{"formula": "KZnF3 (Pm-3m, perovskite)", "source": "measured", "unit cell": "a = 4.05 Å"}
{"formula": "Mo1.01Ti0.59Cr0.59Fe0.39Ni0.21Al0.22B2 (P4/mbm, tetragonal, U3Si2 type)", "source": "measured", "unit cell": "a = 5.783 Å, c = 3.134 Å"}
{"formula": "ZnCo(TeO3)Br2 (orthorhombic, 30 K)", "source": "measured", "unit cell": "a = 10.556 Å, b = 15.899 Å, c = 7.73 Å"}
{"formula": "Pb6As5Sb3S18 (bernarlottiite, triclinic)", "source": "measured", "unit cell": "a = 23.704 Å, b = 8.386 Å, c = 23.501 Å"}
{"formula": "Pb2CoWO6 (cubic)", "source": "measured", "unit cell": "a = 8.017 Å"}
{"formula": "U0.33H2(UO2)2(SiO4)2(H2O)10 (swamboite)", "source": "measured", "unit cell": "a = 17.64 Å, b = 21 Å, c = 20.12 Å"}
{"formula": "Cd3Mg (hP8)", "source": "measured", "unit cell": "a = 6.23 Å"}
{"formula": "Pb5Ge3O11 (P3, ferroelectric, trigonal P3)", "source": "measured", "unit cell": "a = 10.19 Å, c = 10.624 Å"}
{"formula": "BaFeO2.5 (monoclinic, oxygen-vacancy-ordered)", "source": "measured", "unit cell": "a = 6.975 Å, b = 11.728 Å, c = 23.451 Å"}
{"formula": "Ag5Zn8 (γ, cI52)", "source": "measured", "unit cell": "a = 9.34 Å"}
{"formula": "Ho3Co2Ge4 (Tb3Co2Ge4 type, monoclinic, gamma = 107.36 deg)", "source": "measured", "unit cell": "a = 10.528 Å, b = 7.958 Å, c = 4.152 Å"}
{"formula": "LaLu3S6 (monoclinic)", "source": "measured", "unit cell": "a = 10.83 Å, b = 11.15 Å, c = 3.92 Å"}
{"formula": "CoAsS (pyrite-like)", "source": "measured", "unit cell": "a = 5.6 Å"}
{"formula": "Li2S (Fm-3m, antifluorite, ambient conditions)", "source": "measured", "unit cell": "a = 5.716 Å"}
{"formula": "SrCoO3 (cubic perovskite)", "source": "measured", "unit cell": "a = 3.855 Å"}
{"formula": "Mn (γ, tetragonal, face-centred cell, Z = 4)", "source": "measured", "unit cell": "a = 3.764 Å"}
{"formula": "Fe (α, bcc, 1184 K)", "source": "measured", "unit cell": "a = 2.9 Å"}
{"formula": "CuO (monoclinic)", "source": "measured", "unit cell": "a = 4.662 Å, b = 3.417 Å, c = 5.118 Å"}
{"formula": "MnS (P63mc, γ, wurtzite)", "source": "measured", "unit cell": "a = 3.98 Å, c = 6.44 Å"}
{"formula": "Co (P63/mmc, hcp, 693 K)", "source": "measured", "unit cell": "a = 2.536 Å"}
{"formula": "Cu5ErSe4 (hexagonal, Cu5RTe4 type)", "source": "measured", "unit cell": "a = 11.87 Å, c = 6.6 Å"}
{"formula": "V3B4 (D7_b (Ta3B4 type))", "source": "measured", "unit cell": "a = 3.052 Å, c = 2.98 Å"}
{"formula": "Ni0.8Zn0.2(OH)2 (P-3m1, brucite type)", "source": "measured", "unit cell": "a = 3.125 Å, c = 4.605 Å"}
{"formula": "LiYbO2 (I41/amd, powder, tetragonal)", "source": "measured", "unit cell": "a = 4.39 Å, c = 10.1 Å"}
{"formula": "Na2Zn3(SiO4)2", "source": "measured", "unit cell": "a = 5.124 Å, b = 8.83 Å, c = 13.504 Å"}
{"formula": "La0.8Ca0.2Cr0.84Co0.1Fe0.06O3 (powder, orthorhombic perovskite)", "source": "measured", "unit cell": "a = 5.507 Å, b = 7.784 Å, c = 5.507 Å"}
{"formula": "Ca(Gd0.5Ta0.5)O3 (perovskite, monoclinic)", "source": "measured", "unit cell": "b = 4.04 Å"}
{"formula": "BaTiO3 (orthorhombic perovskite, below 5 C; cell with a and b enlarged by sqrt2)", "source": "measured", "unit cell": "c = 3.99 Å"}
{"formula": "Na6Al6Si10O32(H2O)12 (I-4, zeolite Na-P1 (GIS))", "source": "measured", "unit cell": "a = 10.043 Å, c = 10.043 Å"}
{"formula": "Ag2S (Im-3m, argentite, high-temperature phase)", "source": "measured", "unit cell": "a = 4.88 Å"}
{"formula": "NaBeSi3O7(OH) (eudidymite)", "source": "measured", "unit cell": "a = 12.64 Å, b = 7.38 Å, c = 14.02 Å"}
{"formula": "CuAlGeSe4 (tetragonal, cell with halved c axis)", "source": "measured", "unit cell": "a = 5.566 Å, c = 5.389 Å"}